Experiment gives La1.7Bi0.1Sr0.2CuO4 (tetragonal, midpoint, annealed in air at 400 C for 18 h, oxygen content nominal (4-y)) a superconducting temperature of 29 K.

Experiment gives Li2Pd3B (P4332, polycrystal, zero magnetic field) a superconducting temperature of 7.2 K.

Experiment gives RhTa a superconducting temperature of 2 K.

Experiment gives Tl2Ba2CaCu2O8 (Tl-2212) a superconducting temperature of 114 K.

Experiment gives SnMo6S8 (R-3, Chevrel phase, rhombohedral, approximate value) a superconducting temperature of 12 K.

Experiments find that HfOsP (C22 (Fe2P type)) has a superconducting temperature of 6.1 K.

Experiment gives YBa2Cu3O7 (ceramic, slightly oxygen deficient) a superconducting temperature of 91.6 K.

Experiment gives CeIrIn5 (bulk transition; resistivity vanishes already at 1.2 K) a superconducting temperature of 0.4 K.